Experiments find that Cr2AlC (P63/mmc, theoretical density from lattice parameters) has a density of 5.2 g/cm³.